composition	birefringence (lab-measured)
CaCO3 (at 589 nm, aragonite)	0.15
KNO3 (at 589 nm, niter)	0.172
SiO2 (at 491460 nm, quartz, at 610 GHz)	0.0468
S (at 589 nm, native sulphur)	0.29
LiNbO3 (at 633 nm)	0.086
SiO2 (low tridymite)	0.003
Be3Al2Si6O18 (beryl, heliodor, yellow gem variety)	0.005
NaAlSi3O8 (low albite)	0.01
Mn2(AsO4)(OH) (at 589 nm, eveite)	0.032
Cs2Ni(SeO4)2(H2O)6 (at 589 nm, monoclinic Tutton's salt)	0.0094
Na2B4O7(H2O)10 (at 589 nm, tincal (borax), mean birefringence)	0.025
KAlSi3O8 (at 589 nm, amazonite (feldspar))	0.008
Mg2Si2O6 (enstatite (orthorhombic))	0.009
CaMoO4 (at 589 nm, powellite)	0.011
BaFeSi4O10 (at 589 nm, gillespite)	0.002
NaAlSi3O8 (at 589 nm, albite, approximate value)	0.01
MgAlBO4 (at 589 nm, sinhalite)	0.039
ZnCO3 (R-3c, at 589 nm, smithsonite)	0.227
GeO2 (hexagonal)	0.04
Na6Mg(SO4)4 (at 589 nm, vanthoffite)	0.004
MgSO4(H2O)7 (at 589 nm, epsomite)	0.028
LiAl(PO4)F (at 589 nm, amblygonite)	0.03
CdSe (P63mc, wurtzite, group birefringence of THz pulse, about 0.2-1.7 THz, ne > no)	0.108
HgS (at 589 nm, cinnabar)	0.351